Reported measurements

LaFe11.7Si1.3 by measurement -> Curie temperature 190 K